Values from experiment

formula, source, activation energy of diffusion [kJ/mol]
"Cu (for O, 830 to 1280 K)", lab-measured, 61.2
"La0.6Sr0.4CoO3 (film, perovskite, approximate, bulk of grains, oxygen-deficient, below 800 C, for Sr)", lab-measured, 340